Bi₃Rh is a metal, with no band gap. ZrRhSi has a band gap of 0 eV. It is a metal.